Experimental results

formula, source, bond length [Å]
"NaCrS2 (R-3m, for Cr-S)", measured, 2.4
"Eu0.667MoO4 (I41/a, defect scheelite type, for Mo-O)", measured, 1.8
"MgAg (Pm-3m, CsCl type, for Mg-Ag)", measured, 2.9
"Cu(NO3)2 (O at 2.5 A from Cu, for N-O)", measured, 1.1
"Mo6Se8 (R-3, Chevrel phase, average of two intracluster distances, for Mo-Mo)", measured, 2.8
"Cs3Nb2I9 (metal-metal double bond in Nb2X9 dimer, for Nb-Nb)", measured, 3
"Fe2.25Si0.75O4 (Fd-3m, spinel, tetrahedral site, mixed Fe/Si average, for Si-O)", measured, 1.7
"MoBr3 (orthorhombic RuBr3 type, shorter Mo-Mo distance in chain, for Mo-Mo)", measured, 2.9
"Fe0.5Cu0.5Cr2S4 (F-43m, powder, cation-ordered spinel, to S(2) site, for Cr-S, 298 K)", measured, 2.4
"Al4.8Si1.2O9.6 (Pbam, 2/1-mullite, tetrahedral T*-O2, partly occupied site, average structure, for (Al,Si)-O)", measured, 1.8
"YBa2Cu3O6.66 (Pmmm, powder, orthorhombic, Ba-O4 bond, for Ba-O, 296 K)", measured, 2.8
"Zn(H2O)6Zn3(Re6Se8(CN)6)2(H2O)18 (mean distance, for C-N)", measured, 1.2
"K0.88Mg2.56Si4O10F2 (1M mica, mean of inner K-O bonds, for K-O)", measured, 3.1
"SiO2 (P42/mnm, stishovite (rutile type), equatorial bond, at 1 atm, for Si-O)", measured, 1.8
"YBa2Cu3O6.96 (Pmmm, powder, orthorhombic, Ba-O4 bond, for Ba-O, 296 K)", measured, 2.7
"Li3CuO3 (P42/mnm, powder, Li3AuO3 type, for Cu-O)", measured, 1.8